Laboratory data

According to lab measurements, ZnFe2O4 (Fd-3m, spinel) has a density of 5.4 g/cm³.
In the laboratory, Cs2Cr3(BP4O14)(P4O13) (monoclinic, calculated from X-ray cell) shows a density of 3.3 g/cm³.
According to lab measurements, SnO (P4/nmm, tetragonal) has a density of 6.4 g/cm³.
In the laboratory, MgO (periclase) shows a density of 3.6 g/cm³.